Task: give the experimental result for Cd (calculated from compressibility, Poisson's ratio and density, elastic).
Answer: Debye temperature 168 K

Task: give the experimental result for Hg (α, rhombohedral).
Answer: Debye temperature 90 K

Q: What Debye temperature has been measured for Ti41.5Zr41.5Ni17 (icosahedral quasicrystal, elastic)?
A: 325 K.

Q: What Debye temperature has been measured for KCl (from low-temperature heat capacity, calorimetric)?
A: 230 K.

Task: give the experimental result for Al (fit at T near theta/2, calorimetric).
Answer: Debye temperature 385 K

Task: give the experimental result for NaCl (from specific heat between 1/2 and 3/4 of the Debye temperature, calorimetric).
Answer: Debye temperature 281 K

Q: What Debye temperature has been measured for Pb (high-temperature value, from half the Debye temperature up to it, calorimetric)?
A: 88 K.

Q: What Debye temperature has been measured for Pd17Se15 (calorimetric)?
A: 234 K.

Task: give the experimental result for LiNbO3 (R3c, niobium-rich crystal, from measured elastic constants, elastic).
Answer: Debye temperature 571 K

Task: give the experimental result for NaCl (fitted to heat capacity curve, calorimetric).
Answer: Debye temperature 281 K

Q: What Debye temperature has been measured for Au (effective value at T near half the Debye temperature, calorimetric)?
A: 180 K.

Q: What Debye temperature has been measured for Zn (effective value at T near half the Debye temperature, calorimetric)?
A: 250 K.

Task: give the experimental result for Gd (from data near half the Debye temperature, calorimetric).
Answer: Debye temperature 160 K

Task: give the experimental result for Hf (Debye fit near T/theta = 0.3, calorimetric).
Answer: Debye temperature 195 K

Q: What Debye temperature has been measured for Ti0.55Nb0.45 (read from smoothed curve through measured data, calorimetric)?
A: 229 K.

Task: give the experimental result for La2S3 (I-43d, γ, Th3P4-defect structure).
Answer: Debye temperature 285 K

Task: give the experimental result for Pb (fit at T near theta/2, calorimetric).
Answer: Debye temperature 85 K

Q: What Debye temperature has been measured for Pr (Debye fit near T = 0.3 theta, calorimetric)?
A: 120 K.

Q: What Debye temperature has been measured for As?
A: 282 K.

Task: give the experimental result for P2O5 (amorphous, elastic).
Answer: Debye temperature 307 K

Task: give the experimental result for C (Fd-3m, diamond, Debye model fit to specific heat, 300-1100 K, calorimetric, 300 to 1100 K).
Answer: Debye temperature 1880 K

Q: What Debye temperature has been measured for Cd (fitted from about one third of Debye temperature up to it, resistivity)?
A: 130 K.

Task: give the experimental result for W (from about half the Debye temperature up to it, calorimetric).
Answer: Debye temperature 315 K

Q: What Debye temperature has been measured for Si (Debye fit near T/theta = 0.3, calorimetric)?
A: 630 K.